Measured properties

Measurements on Cu2S (chalcocite, monoclinic (low form)) yield a monoclinic angle β of 116.35 °.
By experiment, one obtains for VCl3(H2O)6 a monoclinic angle β of 98.8 °.
By experiment, one obtains for Ag2S (acanthite) a monoclinic angle β of 99.58 °.
Measurements on KMg3AlSi3O10(OH)2 (powder, biotite) yield a monoclinic angle β of 99.86 °.
Measurements on MgMnSi2O6 (kanoite) yield a monoclinic angle β of 108.56 °.
By experiment, one obtains for Ca2Al1.5Mn1.5(SiO4)3OH (piemontite, monoclinic) a monoclinic angle β of 115.7 °.
Measurements on Ca2Fe3O2(PO4)3(H2O)3 (mitridatite) yield a monoclinic angle β of 95.84 °.
Measurements on RbGaSnS4 (β, monoclinic) yield a monoclinic angle β of 96.554 °.
By experiment, one obtains for PaCl5 (monoclinic) a monoclinic angle β of 106.4 °.
By experiment, one obtains for TlMnF4 (monoclinic, 298 K) a monoclinic angle β of 90.19 °.
By experiment, one obtains for (K0.8Na0.05Rb0.06)2(Al0.6Li0.4)4(Li0.9)2(Al0.4Si3.6)2O20((OH)0.24F0.75)4 (lepidolite 2M1) a monoclinic angle β of 99.125 °.
Measurements on Al2(UO2)3(PO4)2(OH)6(H2O)10 (phuralumite) yield a monoclinic angle β of 112 °.
Measurements on CsSbCl6 yield a monoclinic angle β of 102.38 °.
By experiment, one obtains for S (β-S8 monoclinic) a monoclinic angle β of 96.7 °.
By experiment, one obtains for Ca(IO3)2 (lautarite) a monoclinic angle β of 106.35 °.
By experiment, one obtains for Ag4Pb4Sb12S24 (andorite IV (quatrandorite), monoclinic) a monoclinic angle β of 90.008 °.
Measurements on Cr2(OH)(NH3)10Cl5(H2O)2 yield a monoclinic angle β of 128.1 °.
By experiment, one obtains for GdCa4O(BO3)3 a monoclinic angle β of 101.26 °.
Measurements on Na2Si2O5 (natrosilite) yield a monoclinic angle β of 104.2 °.
By experiment, one obtains for ScOF (monoclinic, low-temperature phase) a monoclinic angle β of 99.7 °.
Measurements on NbI5 (monoclinic) yield a monoclinic angle β of 109.1 °.
By experiment, one obtains for AgAsS2 (smithite) a monoclinic angle β of 101.2 °.
By experiment, one obtains for ThC2 (mC12) a monoclinic angle β of 104 °.
Measurements on Co(NH3)6NpO4(OH)2(H2O)2 yield a monoclinic angle β of 119.3 °.